{"formula": "BaH2 (298 K)", "source": "experimental", "heat capacity [J/(mol K)]": 46}
{"formula": "U (mean over the range, 273 to 373 K)", "source": "experimental", "heat capacity [J/(mol K)]": 28.6}
{"formula": "AlN (ceramic)", "source": "experimental", "heat capacity [J/(mol K)]": 30.8}
{"formula": "Cu2S (chalcocite, 323 K)", "source": "experimental", "heat capacity [J/(mol K)]": 80.97}
{"formula": "TiO2 (298 K)", "source": "experimental", "heat capacity [J/(mol K)]": 55.48}
{"formula": "BeSO4 (298 K)", "source": "experimental", "heat capacity [J/(mol K)]": 88}
{"formula": "Ni (mean value, about room temperature to 100 C)", "source": "experimental", "heat capacity [J/(mol K)]": 26.5}
{"formula": "Au (293 to 373 K)", "source": "experimental", "heat capacity [J/(mol K)]": 26.2}